Laboratory data

composition & method & density [g/cm³] \\
\hline
TlCl (cubic) & experiment & 7.004 \\
GeV4Se8 (cubic, calculated from X-ray cell) & experiment & 5.787 \\
CuFe2O4 (Fd-3m, cubic spinel, quenched, 298 K) & experiment & 5.42 \\
Na2Mn5FeAl(PO4)6 (bobfergusonite, monoclinic) & experiment & 3.54 \\
KBr (300 K) & experiment & 2.76 \\
In (face-centred tetragonal, 293 K) & experiment & 7.31 \\
TiP (hexagonal) & experiment & 4.27 \\
Cu (cubic) & experiment & 8.9 \\
SiO2 (Cc, α-tridymite, calculated from cell) & experiment & 2.269 \\
Sn (solid at melting point, 505 K) & experiment & 7.18 \\
Sb2O4 (cervantite, X-ray density) & experiment & 6.641 \\
BaSnO3 (Pm-3m, cubic perovskite, calculated from lattice constant) & experiment & 7.23 \\